Laboratory data

MnV2O4 (Fd-3m, cubic spinel) | experimental | density 4.74 g/cm³
Na2H2P2O7(H2O)6 | experimental | density 1.862 g/cm³
TaC (Fm-3m, NaCl type) | experimental | density 14.5 g/cm³
BeAl2O4 | experimental | density 3.76 g/cm³
Y4Si3S12 (trigonal) | experimental | density 3.5 g/cm³
NaI (cubic, 298 K) | experimental | density 3.67 g/cm³
SiO2 (β-quartz) | experimental | density 2.533 g/cm³
Cu(N5)(N3) (173 K) | experimental | density 2.623 g/cm³
NiTi (low-temperature phase, Nitinol, near-equiatomic) | experimental | density 6.45 g/cm³
Fe (whisker) | experimental | density 7.9 g/cm³
Ac2S3 (cubic Ce2S3 type, X-ray density from lattice constants) | experimental | density 6.75 g/cm³
TaB2 (P6/mmm, AlB2 type) | experimental | density 12.6 g/cm³
NaMgF3 (neighborite) | experimental | density 3.058 g/cm³
Tl2S (R3, carlinite) | experimental | density 8.39 g/cm³
K (120 K) | experimental | density 0.891 g/cm³
Mg2Ga (P-62c) | experimental | density 3.25 g/cm³
FeAl2O4 (Fd-3m, spinel) | experimental | density 4.256 g/cm³
Sm2Fe17N3 (R-3m, Th2Zn17 type) | experimental | density 7.67 g/cm³
U (P42/mnm, β, theoretical density from lattice constants, 993 K) | experimental | density 18.1 g/cm³
Ni4B3 | experimental | density 7.56 g/cm³
BaCO3 (witherite, specific gravity) | experimental | density 4.29 g/cm³
Sm1.32Pb1.68Ge1.67Se7 (hexagonal, calculated from X-ray cell) | experimental | density 6.462 g/cm³
Cu2HgSnSe4 (tetragonal, experimental density) | experimental | density 6.45 g/cm³
Cd2P2O7 (288 K) | experimental | density 4.965 g/cm³
SrSnO3 (perovskite, from unit-cell volume) | experimental | density 6.434 g/cm³
TiSi | experimental | density 4.24 g/cm³
Sm2Fe17N3 | experimental | density 7.67 g/cm³
K2ZrF6 (monoclinic crystal) | experimental | density 3.48 g/cm³
Tl (P63/mmc, hcp, 293 K) | experimental | density 11.87 g/cm³
Ca2Al2Si3O10(OH)2 (prehnite) | experimental | density 2.91 g/cm³
(CaO)3(Al2O3)(CaSO4)(H2O)12 | experimental | density 1.99 g/cm³
La (hcp) | experimental | density 6.15 g/cm³